{"formula": "InAs (cubic)", "source": "lab-measured", "static permittivity": 15}
{"formula": "Y2BaCuO5 (ceramic, microwave frequency)", "source": "lab-measured", "static permittivity": 9.4}
{"formula": "Mn2P2O7 (ceramic, microwave frequency)", "source": "lab-measured", "static permittivity": 7.3}
{"formula": "Pb0.66Bi0.34Ti0.66Sc0.34O3 (ceramic, perovskite, eps33 at constant stress)", "source": "lab-measured", "static permittivity": 1370}
{"formula": "PbTiO3 (ceramic, approximate, ceramic with PbTiO3 main phase)", "source": "lab-measured", "static permittivity": 200}
{"formula": "Nb2O5 (B, 70 Hz to 100 MHz, along b, 298 K)", "source": "lab-measured", "static permittivity": 29}
{"formula": "Ba3Zn0.3Co0.7Nb2O9 (ceramic, complex perovskite, at microwave frequency)", "source": "lab-measured", "static permittivity": 34}
{"formula": "Na2WO4 (ceramic, microwave frequency, cold sintered, optimized sintering and heat treatment)", "source": "lab-measured", "static permittivity": 5.7}
{"formula": "Al2O3 (ceramic, at 1 MHz, about 99.6% pure alumina substrate)", "source": "lab-measured", "static permittivity": 9.9}
{"formula": "ZnTiO3 (ceramic, hexagonal, microwave frequency, sol-gel, sintered at 930 C)", "source": "lab-measured", "static permittivity": 19}
{"formula": "Ba4Nd7.33Eu2Ti18O54 (ceramic, microwave frequency)", "source": "lab-measured", "static permittivity": 81}
{"formula": "InP (zincblende)", "source": "lab-measured", "static permittivity": 12}